{"formula": "Au (electroformed, improved deposition conditions)", "source": "experimental", "Young's modulus [GPa]": 77}
{"formula": "Au (polycrystal, wire, no electric current)", "source": "experimental", "Young's modulus [GPa]": 76.59}
{"formula": "SiC (ceramic, α, sintered with B and Al additions, about 99% dense)", "source": "experimental", "Young's modulus [GPa]": 427}
{"formula": "Pb (approximate representative value)", "source": "experimental", "Young's modulus [GPa]": 16}
{"formula": "(PbZn0.3333Nb0.6667O3)0.93(PbTiO3)0.07 (1/s11E, constant field, perpendicular to poling axis)", "source": "experimental", "Young's modulus [GPa]": 14.8}
{"formula": "Ag", "source": "experimental", "Young's modulus [GPa]": 80.5}
{"formula": "AlN (hexagonal)", "source": "experimental", "Young's modulus [GPa]": 280}
{"formula": "SiO2 (quartz, 0° X-cut, along a)", "source": "experimental", "Young's modulus [GPa]": 80}
{"formula": "Fe (α, along [100])", "source": "experimental", "Young's modulus [GPa]": 129}
{"formula": "VC (polycrystal, 298 K)", "source": "experimental", "Young's modulus [GPa]": 383}
{"formula": "Ti3AlC2", "source": "experimental", "Young's modulus [GPa]": 297}
{"formula": "Ca10(PO4)6(OH)2 (film, hydroxyapatite, 1.8 um coating on substrate)", "source": "experimental", "Young's modulus [GPa]": 108.6}
{"formula": "Al2O3 (R-3c, sapphire, along 75 deg to c)", "source": "experimental", "Young's modulus [GPa]": 386}
{"formula": "KCl (polycrystal, cubic, polycrystal average from single-crystal data, 293 K)", "source": "experimental", "Young's modulus [GPa]": 25}
{"formula": "ThO2 (Fm-3m, polycrystal, fluorite, 298 K)", "source": "experimental", "Young's modulus [GPa]": 256}
{"formula": "SiC (whiskers)", "source": "experimental", "Young's modulus [GPa]": 580}
{"formula": "Al2O3 (sapphire)", "source": "experimental", "Young's modulus [GPa]": 490}
{"formula": "Mg (fiber)", "source": "experimental", "Young's modulus [GPa]": 41}
{"formula": "Fe (minor C, Si, Mn, 0.27% Ni impurities, 298 K)", "source": "experimental", "Young's modulus [GPa]": 214.77}
{"formula": "SnSe (Pnma, α)", "source": "experimental", "Young's modulus [GPa]": 39}
{"formula": "Ir (annealed)", "source": "experimental", "Young's modulus [GPa]": 517.1}
{"formula": "W (fiber)", "source": "experimental", "Young's modulus [GPa]": 400}
{"formula": "Cr (whisker, along whisker axis)", "source": "experimental", "Young's modulus [GPa]": 240}
{"formula": "Co77.5Si12.5B10 (amorphous, metallic glass)", "source": "experimental", "Young's modulus [GPa]": 190}